Reported measurements

compound & method & Néel temperature [°C] \\
\hline
Fe2O3 (α, hematite, canted antiferromagnet, listed as Curie temperature) & experiment & 675 \\
FeS (NiAs type) & experiment & 320 \\
FeOOH (α) & experiment & 120 \\
Fe2O3 (α) & experiment & 675 \\
Fe2O3 & experiment & 680 \\
Fe2TiO4 (ulvospinel, inverse spinel) & experiment & -153 \\
Co3O4 & experiment & -241 \\
Tb (helimagnetic ordering) & experiment & -43 \\